ZrW2O8 (cubic, co-precipitated powder, above the structural transition, 473 to 873 K) by measurement -> linear thermal expansion coefficient -3.08 10⁻⁶/K
AgCuSe (orthorhombic, along b, 295 to 373 K) by measurement -> linear thermal expansion coefficient 80.34 10⁻⁶/K
Pt0.899Ir0.101 (273 to 1773 K) by measurement -> linear thermal expansion coefficient 10.8 10⁻⁶/K
Cd (300 K) by measurement -> linear thermal expansion coefficient 30.9 10⁻⁶/K
Kr (fcc, varies rapidly with temperature, 60 K) by measurement -> linear thermal expansion coefficient 300 10⁻⁶/K
Ba8Ga16Si30 (Pm-3n, type-I clathrate, 300 K) by measurement -> linear thermal expansion coefficient 10.67 10⁻⁶/K
Fe (commercially pure iron, 273 to 373 K) by measurement -> linear thermal expansion coefficient 12.1 10⁻⁶/K
Ni by measurement -> linear thermal expansion coefficient 13.8 10⁻⁶/K
Cs (mean linear, 273 to 373 K) by measurement -> linear thermal expansion coefficient 97 10⁻⁶/K
Re by measurement -> linear thermal expansion coefficient 6.63 10⁻⁶/K
Pt0.9Ir0.1 (273 K) by measurement -> linear thermal expansion coefficient 8.97 10⁻⁶/K
Mg (P63/mmc, hcp, in the basal plane, 90 to 193 K) by measurement -> linear thermal expansion coefficient 18.8 10⁻⁶/K
SrF2 (300 K) by measurement -> linear thermal expansion coefficient 18 10⁻⁶/K
C (Fd-3m, diamond, 298 K) by measurement -> linear thermal expansion coefficient 0.9 10⁻⁶/K
Fe (α) by measurement -> linear thermal expansion coefficient 12 10⁻⁶/K
LaCO3F (powder, bastnäsite, along c, 298 K) by measurement -> linear thermal expansion coefficient 9.51 10⁻⁶/K